Values from experiment

When SrTiO3 (film) is measured, the static permittivity is 140.
When BaTiO3 (free, constant stress, along a) is measured, the static permittivity is 2920.
When AlN (P63mc, wurtzite, clamped, 298 K) is measured, the static permittivity is 8.5.
When Sr3NbGa3Si2O14 (P321, langasite type, along a, 298 K) is measured, the static permittivity is 12.
When GaN (P63mc, wurtzite, 300 K) is measured, the static permittivity is 9.7.
Researchers measured AgInTe2 (E perpendicular to [111], 300 K) and found that its static permittivity is 8.1.
When La2O3 is measured, the static permittivity is 21.
When LiH3(SeO3)2 (tensor component 11, along a, 298 K) is measured, the static permittivity is 13.
Researchers measured Ba0.42Sr0.28Nd0.3Mg0.15Ti0.85O3 (ceramic, at 4.30 GHz, sintered at 1550 C) and found that its static permittivity is 95.
When CaCO3 (R-3c, calcite, in the basal plane, 298 K) is measured, the static permittivity is 8.5.
Researchers measured BeO (ceramic, 48-62 Hz, technical ceramic, 293 K) and found that its static permittivity is 7.
When MgO (ceramic, sintered magnesia, approximate value) is measured, the static permittivity is 8.
Researchers measured Al2O3 (sapphire, one of two anisotropic values) and found that its static permittivity is 12.
When SbCl3 (at 100 MHz, 290 to 295 K) is measured, the static permittivity is 5.3.
When InAs (300 K) is measured, the static permittivity is 15.
Researchers measured CaMgSi2O6 (C2/c, ceramic, monoclinic C2/c, at 8-12 GHz, corrected for porosity) and found that its static permittivity is 8.3.